As measured, YBa2Cu3O7 (untwinned, nominal oxygen deficiency zero) is found to have a superconducting temperature of 93 K.
As measured, Nb0.964H0.036 (3.6 at.% interstitial H, quenched from 1200 C) is found to have a superconducting temperature of 9.2 K.
SmFeAsO0.9F0.1 (approximate value) was studied experimentally, and its superconducting temperature equals 43 K.
As measured, Y0.2Ho0.2Er0.2Tm0.2Yb0.2Ba2Cu3O7 (polycrystal, approximate; oxygen content 7-delta) is found to have a superconducting temperature of 92 K.
Y0.8Ca0.2Ba2Cu3O7 (ceramic, intragranular, nominal O7-δ, oxygenated 48 h, overdoped) was studied experimentally, and its superconducting temperature equals 83 K.
Mo3Os (Pm-3n, A15, quenched from 1950 C, order parameter 0.79) was studied experimentally, and its superconducting temperature equals 11 K.
CaFe0.85Co0.15AsH (P4/nmm, ZrCuSiAs structure) was studied experimentally, and its superconducting temperature equals 24 K.
Tl2Ba2Ca3Cu4O12 (I4/mmm, Tl2234, nominal composition) was studied experimentally, and its superconducting temperature equals 114 K.